Reported measurements

[measured] FeF2 (for Fe, 4.2 K): hyperfine field = 334 kOe